The valence and conduction bands of Cu2PbSiS4 are separated by 1.69 eV. The valence and conduction bands of RbPbPSe4 are separated by about 2.07 eV.